compound & method & ferroelectric Curie temperature [°C] \\
\hline
BiSI (SbSI type) & experiment & -160 \\
Ba5LaTi3Nb7O30 (tungsten-bronze type, ferroelectricity marked uncertain) & experiment & -55 \\